Measured properties

[measured] Zr0.82Ca0.18O1.82 (ceramic, sintered 8 h 2000 C, for O, 873 to 1473 K): activation energy of ionic conduction = 28 kcal/mol